Values from experiment

## CdSe (n-type, undoped, along c, 80 K)
Lab-measured results
thermal conductivity: 32 W/(m K)

## C (diamond, 450 K)
Lab-measured results
thermal conductivity: 1300 W/(m K)